formula & method & unit cell \\
\hline
Co (P63/mmc, hcp, 298 K) & experiment & a = 2.51 Å, c = 4.068 Å \\
K3NbOF6 (Fm-3m, cubic) & experiment & a = 8.88 Å \\
Bi0.7Pb0.3Mn0.7Ti0.3O3 (cubic perovskite, 298 K) & experiment & a = 3.95 Å \\
TiAl3 (I4/mmm, D0_22) & experiment & a = 3.844 Å, c = 8.596 Å \\
KI & experiment & a = 7.052 Å \\
RbPrS2 (R-3m, α-NaFeO2 type) & experiment & a = 4.222 Å, c = 22.87 Å \\
Si (intrinsic silicon) & experiment & a = 5.431 Å \\
Ca5(PO4)3F (fluorapatite) & experiment & a = 9.39 Å, c = 6.88 Å \\
LuFeCuO4 (R-3m, (1,1)-type) & experiment & c = 24.18 Å \\
MgCrO4(H2O)7 (NiSO4.7H2O type) & experiment & a = 11.89 Å, b = 12.01 Å, c = 6.89 Å \\
Pu (δ′, tetragonal, 750 K) & experiment & a = 3.339 Å, c = 4.446 Å \\
CdCr2O4 (Fd-3m) & experiment & a = 8.597 Å \\
MnCl2 (R-3m, powder, rhombohedral, hexagonal axes, 298 K) & experiment & a = 3.69 Å, c = 17.461 Å \\
Zn3(PO4)2(H2O)4 (parahopeite) & experiment & a = 5.773 Å, b = 7.546 Å, c = 5.276 Å \\
TcF5 (orthorhombic, CrF5 type) & experiment & b = 5.8 Å \\
NbC0.85H0.39 (fcc) & experiment & a = 4.458 Å \\